Experiment gives MnGeN2 (for Mn, 4.2 K) an ordered moment of 4.8 μB.